Measured properties

[lab-measured] PbTiO3 (approximate, at 1 kHz, 298 K): static permittivity = 200
[lab-measured] CdS (along 40° Y): static permittivity = 9.3
[lab-measured] ZrO2 (film, CVD film from ZrCl4): static permittivity = 17
[lab-measured] BeO (ceramic, microwave radome material): static permittivity = 6.6
[lab-measured] Ba4LaSnNb3O15 (ceramic, microwave frequency): static permittivity = 39
[lab-measured] NaAlSi2O6(H2O) (analcime, radio frequency): static permittivity = 5.9
[lab-measured] NdW0.5Ti1.5O6 (ceramic, microwave frequency): static permittivity = 42
[lab-measured] LiNbO3 (at 1 MHz, in the basal plane): static permittivity = 75
[lab-measured] CoO (295 K): static permittivity = 13
[lab-measured] PbNb2O6 (free (constant stress), poled, along poling axis): static permittivity = 225
[lab-measured] Mg(NH4)2(SO4)2(H2O)6 (along c): static permittivity = 6.1
[lab-measured] Ba4(La0.35Sm0.5Bi0.15)9.333Ti18O54 (ceramic, at microwave (GHz) frequency): static permittivity = 115
[lab-measured] TiO2 (ceramic, 298 K): static permittivity = 85
[lab-measured] K0.622Na0.378NbO3 (top-seeded solution growth): static permittivity = 70
[lab-measured] BaTiO3 (ceramic, poled ceramic, along poling axis, constant stress (free), along c): static permittivity = 1900
[lab-measured] Ba4.5Sm9Ti18O54 (ceramic, microwave frequency): static permittivity = 83
[lab-measured] Ta2O5 (film, 1 kHz to 1 MHz, 298 K): static permittivity = 23
[lab-measured] CaBi6Nb2Ti3O21 (film, CaBi2Nb2O9-Bi4Ti3O12 intergrowth, approximate, (200)/(020)-textured 200 nm film): static permittivity = 390
[lab-measured] KH2PO4 (at 9.4 GHz, along c, 298 K): static permittivity = 20
[lab-measured] SnO (tP4): static permittivity = 9.7
[lab-measured] RbBr: static permittivity = 4.8
[lab-measured] Ba4.5Sm9Ti18O54 (ceramic, at microwave frequency, conventionally sintered): static permittivity = 82
[lab-measured] NaF (Fm-3m, NaCl type): static permittivity = 5
[lab-measured] LiInTe2 (I-42d, tetragonal): static permittivity = 7.9
[lab-measured] SrTiO3 (approximate, 80 K): static permittivity = 1900
[lab-measured] Zn2SiO4 (ceramic, willemite, millimeter-wave frequency): static permittivity = 6.6
[lab-measured] Si3N4 (amorphous, film, pyrolytic SiH4/NH3 film, deposited at 750-1100 C): static permittivity = 6.3
[lab-measured] BaSO4 (barite, at radio frequency, nine samples, along a): static permittivity = 7.8
[lab-measured] Ta2O5 (film, hexagonal): static permittivity = 50
[lab-measured] AlN (ceramic, at 1 MHz, Y impurity): static permittivity = 8.8
[lab-measured] NH4H2PO4 (tetragonal, point group -42m, clamped, in the basal plane): static permittivity = 58
[lab-measured] NaNO2 (orthorhombic, small-signal, along b, 298 K): static permittivity = 8